Reported measurements

Measurements on SrTiO3 (Pm-3m, cubic perovskite) yield a linear thermal expansion coefficient of 11.1 10⁻⁶/K.

Measurements on Cd (hcp, along c, 273 to 373 K) yield a linear thermal expansion coefficient of 49 10⁻⁶/K.

Measurements on PbO2 (P42/mnm, rutile, in the basal plane, 298 K) yield a linear thermal expansion coefficient of 8.4 10⁻⁶/K.

Measurements on Ba (500 K) yield a linear thermal expansion coefficient of 22.7 10⁻⁶/K.

Measurements on Np (P4/nmm, β, 573 to 813 K) yield a linear thermal expansion coefficient of 41 10⁻⁶/K.

By experiment, one obtains for C (graphite, in the basal plane) a linear thermal expansion coefficient of -0.6 10⁻⁶/K.

By experiment, one obtains for Cu a linear thermal expansion coefficient of 16.2 10⁻⁶/K.

Measurements on WSi2 yield a linear thermal expansion coefficient of 6.2 10⁻⁶/K.

Measurements on WC (WC type) yield a linear thermal expansion coefficient of 3.84 10⁻⁶/K.

By experiment, one obtains for Y3Al5O12 (garnet, doped with 1 at% Nd, along [100], 273 to 523 K) a linear thermal expansion coefficient of 8.2 10⁻⁶/K.

By experiment, one obtains for TaC (298 to 1773 K) a linear thermal expansion coefficient of 7.12 10⁻⁶/K.

Measurements on Si3N4 (P31c, α, in the basal plane, 273 to 1273 K) yield a linear thermal expansion coefficient of 3.61 10⁻⁶/K.

By experiment, one obtains for TiO (298 to 1273 K) a linear thermal expansion coefficient of 12.31 10⁻⁶/K.

Measurements on Al2O3 (R-3c, corundum (α), along c, 296 to 2298 K) yield a linear thermal expansion coefficient of 8.3 10⁻⁶/K.

By experiment, one obtains for Y3Al5O12 (Nd-doped, 1.1%) a linear thermal expansion coefficient of 6.97 10⁻⁶/K.

Measurements on Ag3SbS3 (R3c, pyrargyrite, in the basal plane, 313 K) yield a linear thermal expansion coefficient of 20.58 10⁻⁶/K.